When MoSi2 (tetragonal) is measured, the microindentation hardness is 13 GPa.
When AgGaTe2 (I-42d, chalcopyrite) is measured, the microindentation hardness is 1.8 GPa.
When ZnSiP2 is measured, the microindentation hardness is 11 GPa.
When CrSi2 (load 0.5 N, 293 K) is measured, the microindentation hardness is 11 GPa.
When NiB (298 K) is measured, the microindentation hardness is 15 GPa.
Researchers measured VC (cubic face-centered) and found that its microindentation hardness is 26 GPa.
Researchers measured MgAl2O4 (ceramic) and found that its microindentation hardness is 16 GPa.
Researchers measured Al2O3 (corundum) and found that its microindentation hardness is 20 GPa.
Researchers measured TiC (1503 K) and found that its microindentation hardness is 1.6 GPa.
Researchers measured Ga2Se3 (F-43m, sphalerite) and found that its microindentation hardness is 3.2 GPa.
When Ge (Berkovich indenter, 2 N load) is measured, the microindentation hardness is 9.4 GPa.
Researchers measured Si (after 60 min ultrasonic irradiation, 10 um below surface, 20 cN load, 10 s dwell, 300 K) and found that its microindentation hardness is 12 GPa.
Researchers measured SnO2 (cassiterite, load 0.49 N) and found that its microindentation hardness is 14 GPa.
When MoB (film, 100 g load, boride layer grown on metal at 1300 C for 5 h) is measured, the microindentation hardness is 22 GPa.
Researchers measured Cr3B (ceramic) and found that its microindentation hardness is 11 GPa.
When TaB2 (ceramic) is measured, the microindentation hardness is 25 GPa.
When WC (293 K) is measured, the microindentation hardness is 18 GPa.
Researchers measured (ZrO2)0.92(Y2O3)0.08 (ceramic, cubic, microwave sintered, heating rate 50 C/min) and found that its microindentation hardness is 14 GPa.
When B4C (Berkovich indenter, 2 N load, individual grain) is measured, the microindentation hardness is 41 GPa.
Researchers measured HfC and found that its microindentation hardness is 29 GPa.
Researchers measured Nb3Al (298 K) and found that its microindentation hardness is 7.5 GPa.
Researchers measured SiO2 (amorphous, fused quartz) and found that its microindentation hardness is 10 GPa.
When ZnGeP2 (I-42d, chalcopyrite) is measured, the microindentation hardness is 8.1 GPa.
Researchers measured CoWB and found that its microindentation hardness is 45 GPa.